Values from experiment

## Fe2(SO4)3 (monoclinic, Fe(1) site, for Fe, 16.1 K)
Measured results
hyperfine field: 473 kOe

## Er6Fe23H21 (weighted average over Fe sites, for Fe, 4.2 K)
Measured results
hyperfine field: 319 kOe